Experimental results

composition & method & melting point [°C] \\
\hline
SnBr3Cl & experiment & 1 \\
MgGa2O4 (spinel) & experiment & 1950 \\
SnP & experiment & 540 \\
HfB2 (P6/mmm, AlB2 type) & experiment & 3250 \\
MgO & experiment & 2862 \\
Hg (R-3m, rhombohedral) & experiment & -39 \\
ErI3 & experiment & 1004 \\
RbO2 (tetragonal) & experiment & 412 \\
Fe81.6Ga18.4 (polycrystal) & experiment & 1450 \\
Ag2S & experiment & 845 \\
Na2ThCl6 & experiment & 360 \\
P (white phosphorus) & experiment & 44 \\
Ni3B & experiment & 1156 \\
BaBiBO4 (incongruent) & experiment & 680 \\
LiF & experiment & 848.2 \\
Ca3Ti2O7 (CaTiO3 separates on melting) & experiment & 1770 \\
Al2O3 (corundum, 99% Al2O3) & experiment & 2053 \\
Mg2Ni (incongruent) & experiment & 770 \\
AgBr & experiment & 422 \\
Ca2Fe2O5 (congruent, in air) & experiment & 1435 \\
Ac (cubic) & experiment & 1050 \\
MnI2 (hexagonal, in vacuum) & experiment & 638 \\
K2GeO3 & experiment & 830 \\
TiC (fcc metal lattice) & experiment & 3080 \\
Mo3B2 & experiment & 2250 \\
CuCl & experiment & 424 \\
Ca2SiO4 (incongruent) & experiment & 2120 \\
Ca2MgSi2O7 (akermanite) & experiment & 1458 \\
NH2OH (solid) & experiment & 34 \\
P2O5 (orthorhombic O-form) & experiment & 562 \\
AuSn (P63/mmc, δ, NiAs type) & experiment & 419.3 \\
FeB (congruent) & experiment & 1590 \\